composition	formation enthalpy (measured) [kcal/mol]
CoS (298 K)	-20.2
CaAl2SiO6 (calcium-aluminium pyroxene, 298 K)	-786.8
NH4HSe (298 K)	-31.8
Er(BrO3)3(H2O)9	-856.8
TaAl (298 K)	-19.2
KHg2 (orthorhombic, 298 K)	-18.5
NH4Br (solid, 298 K)	-66
ZrC0.93 (298.15 K)	-47
CdCl2	-93.24
Co2P (298 K)	-44.8
NaNO3 (298 K)	-111
CoI2 (CdI2 type, 298 K)	-21
Na2B4O7 (amorphous, 298 K)	-781.8
TiB2.02 (298 K)	-77.6
Sn (gray, 298 K)	-0.5
UO2 (fluorite)	-270
MnF2 (298 K)	-190
LiH (298 K)	-21.61
Hg(CN)2	61.8
Na3Hg	-11.1
ThO2 (291 K)	-294
ReSi (298 K)	-11.6
IrO2 (TiO2 type, 298 K)	-57.7
RuS2 (298 K)	-49.2
K2CO3	-278.8
HgCl2 (298 K)	-53
ZnCO3 (precipitated solid, 291 K)	-193.1
UOBr2 (298 K)	-240
NiSe (298 K)	-14.1
YCl3(H2O)6 (298 K)	-679.87
LiBH4 (298 K)	-45
CsNO3 (298 K)	-121.14